As measured, LuAlO3 (at 632.8 nm, perovskite, Pbnm, 1% Nd-doped, along c) is found to have a refractive index of 1.88.

As measured, K4MnCl6 (at 589 nm, chloromanganokalite, middle principal value) is found to have a refractive index of 1.59.

As measured, Ca(GaO2)2 (at 589 nm, least principal value) is found to have a refractive index of 1.751.

Fe(UO2)2(AsO4)2(H2O)12 (at 589 nm, kahlerite, along c) was studied experimentally, and its refractive index equals 1.632.

Ba2NaNb5O15 (at 532 nm, orthorhombic, tungsten bronze type, along a) was studied experimentally, and its refractive index equals 2.3676.

As measured, V (at 488 nm) is found to have a refractive index of 3.45.

Mg6(OH)8Si4O10 (at 589 nm, antigorite, middle principal value) was studied experimentally, and its refractive index equals 1.57.

As measured, SiC (at 656.3 nm, uniaxial polytype, not named, along c) is found to have a refractive index of 2.6696.

As measured, PbWO4 (at 589 nm, raspite, middle principal value) is found to have a refractive index of 2.27.

As measured, GaAs (infrared, 300 K) is found to have a refractive index of 3.3.

As measured, KAlSi3O8 (at 589 nm, microcline, mean of the principal indices) is found to have a refractive index of 1.52.

LiNbO3 (R3c, at 600 nm, along c, 298 K) was studied experimentally, and its refractive index equals 2.2083.

As measured, CdTe is found to have a refractive index of 2.7.

As measured, (NH4)3H(SO4)2 (at 589 nm, letovicite, artificial crystals, greatest principal value) is found to have a refractive index of 1.526.

Al2SiO5 (sillimanite, average over directions, visible) was studied experimentally, and its refractive index equals 1.65.

CaMgSiO4 (at 589 nm, monticellite, mean refractive index) was studied experimentally, and its refractive index equals 1.66.

As measured, YF3 (film, at 400 nm, polycrystalline film, average index) is found to have a refractive index of 1.58.

Ta2O5 (film, antireflective coating) was studied experimentally, and its refractive index equals 2.2.

ZnS (polycrystal, at 10000 nm, CVD, standard grade) was studied experimentally, and its refractive index equals 2.2002.

As measured, Si (at 619.9 nm) is found to have a refractive index of 3.91.

GaP (long-wavelength electronic limit n_inf, extrapolated) was studied experimentally, and its refractive index equals 3.015.

GeO2 (at 589 nm, 6-coordinate polymorph) was studied experimentally, and its refractive index equals 2.016.

Na2Al2Si3O10(H2O)3 (at 589 nm, paranatrolite, middle principal value) was studied experimentally, and its refractive index equals 1.481.

CuFe4(SO4)6(OH)2(H2O)20 (P-1, at 589 nm, cuprocopiapite, least principal value) was studied experimentally, and its refractive index equals 1.558.

(Pt(NH3)4)(Pt(NO2)2Br2) (isomer with NO2 trans to Br, least principal value) was studied experimentally, and its refractive index equals 1.737.

NaCl (Fm-3m, at 80000 nm, rock salt) was studied experimentally, and its refractive index equals 3.1.

As measured, CdHg(SCN)4 (at 656.3 nm, along c, 293 K) is found to have a refractive index of 1.7489.

As measured, SrF2 (at 1064 nm) is found to have a refractive index of 1.43.

CoSi2 (Fm-3m, film, at 12398 nm, fluorite, epitaxial MBE film) was studied experimentally, and its refractive index equals 7.474.

As measured, CaF2 (Fm-3m, at 400 nm, fluorite, read from a plotted curve) is found to have a refractive index of 1.441.

As measured, HoOF (at 589 nm, orthorhombic) is found to have a refractive index of 1.8.

As measured, Na2S2O6(H2O)2 (Pnma, at 589 nm, least principal value) is found to have a refractive index of 1.482.